{"formula": "PrRu4Sb12 (Im-3, filled skutterudite, Curie-Weiss fit above 50 K)", "source": "experimental", "Curie-Weiss temperature [K]": -11}
{"formula": "VCl2(H2O)4 (82 to 290 K)", "source": "experimental", "Curie-Weiss temperature [K]": 0}
{"formula": "Pr0.1Y0.9Ni2 (Fd-3m, C15 (MgCu2 type))", "source": "experimental", "Curie-Weiss temperature [K]": -12}
{"formula": "RbMnF4 (powder)", "source": "experimental", "Curie-Weiss temperature [K]": -14}
{"formula": "Zn0.2Mn2.8O4", "source": "experimental", "Curie-Weiss temperature [K]": -670}
{"formula": "CoO (fcc Co sublattice)", "source": "experimental", "Curie-Weiss temperature [K]": -330}
{"formula": "TbAl2 (Fd-3m, C15)", "source": "experimental", "Curie-Weiss temperature [K]": 110}
{"formula": "CuCl2(H2O)2 (orthorhombic)", "source": "experimental", "Curie-Weiss temperature [K]": -5}
{"formula": "CuCl2 (monoclinic)", "source": "experimental", "Curie-Weiss temperature [K]": -109}
{"formula": "NiCl2 (fit below 510 K)", "source": "experimental", "Curie-Weiss temperature [K]": 71}
{"formula": "UIrGe (modified Curie-Weiss fit with temperature-independent term, along b)", "source": "experimental", "Curie-Weiss temperature [K]": -16}
{"formula": "Mn2SiO4", "source": "experimental", "Curie-Weiss temperature [K]": -163}